Experiment gives CrCl2 a melting point of 815 °C. Experiment gives Ta2Os3 a melting point of 2500 °C.